Task: give the experimental result for CuAl2 (body-centered tetragonal).
Answer: resistivity 8 μΩ cm

Task: give the experimental result for Zr (polycrystal, 573.2 K).
Answer: resistivity 88 μΩ cm

Q: What resistivity has been measured for Pt0.929Cr0.071 (2 wt% Cr alloy, 293 K)?
A: 30.4 μΩ cm.

Q: What resistivity has been measured for W3Si (cubic)?
A: 93 μΩ cm.